Laboratory data

compound & method & bulk modulus [GPa] \\
\hline
Pu (isothermal, 298 K) & experiment & 54 \\
NaCl (isothermal, 800 K) & experiment & 15.739 \\